Laboratory data

According to lab measurements, Sn (Vickers indenter) has a nanoindentation hardness of 10.43 kgf/mm².
In the laboratory, Ti (bulk comparison sample, Vickers value converted from indentation) shows a nanoindentation hardness of 189.3 kgf/mm².